Q: What Curie temperature has been measured for La0.968Mn0.968O3?
A: 150 K.

Task: give the experimental result for Ni2MnIn (Fm-3m, L2_1).
Answer: Curie temperature 317 K